## Zn (at 545 nm, along c)
Experimental results
extinction coefficient: 3.9

## W (at 1000 nm)
Experimental results
extinction coefficient: 3.5